## SrZnGeS4 (orthorhombic)
Measured results
density: 3.612 g/cm³

## Mg2FeH6
Measured results
density: 2.74 g/cm³

## CuFeS2 (I-42d, chalcopyrite, printed as specific gravity)
Measured results
density: 4.2 g/cm³

## CaMn(CO3)2 (R-3, kutnahorite (dolomite structure))
Measured results
density: 3.12 g/cm³